Reported measurements

| formula | refractive index, measured |
|---|---|
| Zn3(PO4)2(H2O)4 (at 589 nm, triclinic, greatest principal value) | 1.637 |
| AlSb (at 750 nm) | 3.8 |